Experimental results

[experimental] Al2O3 (sapphire, 298 to 573 K): linear thermal expansion coefficient = 7.8 10⁻⁶/K
[experimental] Cs0.89Fe3(Si3.08Fe0.90Al0.02)O10(OH)2 (Cs-tetra-ferri-annite, mean from room temperature, along c): linear thermal expansion coefficient = 31 10⁻⁶/K
[experimental] ZnSe (400 K): linear thermal expansion coefficient = 7.9 10⁻⁶/K
[experimental] Al0.2Zr0.9Mg0.9W3O12 (powder, orthorhombic, after release of crystal water, along c, 403 to 923 K): linear thermal expansion coefficient = -1.1 10⁻⁶/K
[experimental] PbS (Fm-3m, galena, 533 K): linear thermal expansion coefficient = 21 10⁻⁶/K
[experimental] VC (film, fcc): linear thermal expansion coefficient = 6.5 10⁻⁶/K
[experimental] TiC (film, fcc): linear thermal expansion coefficient = 7.6 10⁻⁶/K